Li2SO4(H2O) (monoclinic, class 2, 298 K) | experimental | piezoelectric coefficient d14 0.8 pC/N
NiSO4(H2O)6 (sign undetermined) | experimental | piezoelectric coefficient d14 6 pC/N
La3Ga5.5Ta0.5O14 (langatite) | experimental | piezoelectric coefficient d14 -2.81 pC/N
Li2SO4(H2O) | experimental | piezoelectric coefficient d14 -3.9 pC/N
KH2PO4 (approximate, 298 K) | experimental | piezoelectric coefficient d14 1.3 pC/N
NaClO3 (opposite axis orientation convention) | experimental | piezoelectric coefficient d14 -1.6 pC/N
GaPO4 (low-temperature form, point group 32, IEC 758 sign convention, 298 K) | experimental | piezoelectric coefficient d14 1.9 pC/N
SiO2 (quartz, 298 K) | experimental | piezoelectric coefficient d14 0.67 pC/N